Experimental results

When Cu (film, deposited at 120 C, 298 K) is measured, the microindentation hardness is 240 kgf/mm². When ZrC is measured, the microindentation hardness is 2930 kgf/mm².